Measurements on Ba1.6Sr0.4Zn2Fe12O22 yield a Curie temperature of 358 K.
By experiment, one obtains for La0.70Sr0.30MnO3 (rhombohedral perovskite) a Curie temperature of 369 K.
Measurements on UFe10Si2 (I4/mmm, ThMn12 type) yield a Curie temperature of 643 K.
Measurements on Fe2VAl (Fm-3m, polycrystal, Heusler, slowly cooled after 1273 K anneal; quenched material is non-magnetic) yield a Curie temperature of 13 K.
By experiment, one obtains for Tb0.6Dy0.4Al2 (in a field of 19 kOe) a Curie temperature of 99 K.
Measurements on Tb0.8Dy0.2Al2 (in 19 kOe field) yield a Curie temperature of 109 K.
Measurements on La0.83Sr0.17Mn0.875Ga0.125O3 (ceramic, rhombohedral, as-sintered, oxygen excess (O3+γ)) yield a Curie temperature of 167 K.
By experiment, one obtains for Co a Curie temperature of 1400 K.
Measurements on Sm2Co7B3 (P6/mmm) yield a Curie temperature of 420 K.
By experiment, one obtains for Fe2Cr0.95Mn0.05Al (simple cubic, disordered) a Curie temperature of 385 K.
By experiment, one obtains for DyAl2 (Fd-3m, cubic Laves (MgCu2 type)) a Curie temperature of 63 K.
Measurements on Tb3Fe28.0Cr1.0H4.2 (C2/m, powder) yield a Curie temperature of 554 K.
Measurements on EuPd2 yield a Curie temperature of 80 K.
Measurements on CrNiAs yield a Curie temperature of 193 K.
Measurements on Gd2Co7B3 (P6/mmm) yield a Curie temperature of 347 K.
By experiment, one obtains for Ni0.40Zn0.575Co0.04Fe1.985O3.9975 (ceramic) a Curie temperature of 465 K.